[experimental] LiNbO3 (d22): second-harmonic coefficient = 2.4 pm/V
[experimental] GaAs (F-43m, at 1550 nm, zincblende, d14, approximate): second-harmonic coefficient = 110 pm/V
[experimental] AgGaS2 (d36, approximate): second-harmonic coefficient = 13 pm/V
[experimental] LiTaO3 (at 1058 nm, d31): second-harmonic coefficient = -1.07 pm/V
[experimental] Li2SO4(H2O) (d23): second-harmonic coefficient = 0.25 pm/V
[experimental] GaAs (d25): second-harmonic coefficient = 90 pm/V
[experimental] LiNbO3 (R3c, d33, congruent composition): second-harmonic coefficient = -27.2 pm/V
[experimental] GaP (at 3390 nm, d14): second-harmonic coefficient = 35 pm/V
[experimental] KH2PO4 (d14): second-harmonic coefficient = 0.37 pm/V
[experimental] BaZnF4 (d32): second-harmonic coefficient = 0.13 pm/V
[experimental] LiNbO3 (R3c, d16): second-harmonic coefficient = -2.1 pm/V
[experimental] ZnTe (at 10600 nm, cubic, d14): second-harmonic coefficient = 90 pm/V